K0.6Li0.36Nb1.04O3.08 (at 633 nm, tetragonal tungsten bronze, along c, 298 K) by measurement -> refractive index 2.13
C (Fd-3m, diamond, infrared window material) by measurement -> refractive index 2.42
Al23O27N5 (Fd-3m, ceramic, at 589 nm, spinel (gamma-AlON)) by measurement -> refractive index 1.793
K4CdCl6 (at 589 nm, greatest principal value) by measurement -> refractive index 1.5907
BaCe(CO3)2F (at 589 nm, huanghoite, natural mineral, Ce about half of the rare earths, in the basal plane) by measurement -> refractive index 1.766
MgO (at 2000 nm, cubic) by measurement -> refractive index 1.7084
Na2SO3 (single listed value) by measurement -> refractive index 1.565
CuGaS2 (I-42d, at 10000 nm, in the basal plane) by measurement -> refractive index 2.4429
K4Ce(SO4)4(H2O)2 (at 589 nm, least principal value) by measurement -> refractive index 1.549
K2Cr2O7 (at 589 nm, triclinic, greatest principal value) by measurement -> refractive index 1.8197
Ca4H(PO4)3(H2O)2.5 (at 589 nm, least principal value, 298 K) by measurement -> refractive index 1.576
ZnS (in the infrared) by measurement -> refractive index 2.25
(NPF2)3 (at 589 nm, greatest principal value) by measurement -> refractive index 1.47
PbCl2 (at 589 nm, single value for anisotropic crystal) by measurement -> refractive index 2.22
Fe2O3 (R-3c, hematite) by measurement -> refractive index 2.9
BaMgF4 (at 1060 nm, least principal value) by measurement -> refractive index 1.439
AsI3 (at 589 nm, greatest principal value) by measurement -> refractive index 2.59
Na2B4O7(H2O)10 (at 589 nm, borax, middle principal value) by measurement -> refractive index 1.4682
Sr10(PO4)6(CO3) (at 589 nm, hexagonal, in the basal plane) by measurement -> refractive index 1.644
NaAlSiO4 (at 589 nm, nepheline, natural, 3.57 wt% K2O, along c) by measurement -> refractive index 1.534
CaCO3 (R-3c, at 532 nm, calcite, in the basal plane) by measurement -> refractive index 1.663
LiIO3 (at 1529.6 nm, along c, 298 K) by measurement -> refractive index 1.7101
Be3Al2Si6O18 (P6/mcc, at 589 nm, beryl, natural pale green beryl, minor Fe, Mg, Na and water, in the basal plane) by measurement -> refractive index 1.577
ZnS (at 8000 nm) by measurement -> refractive index 2.2234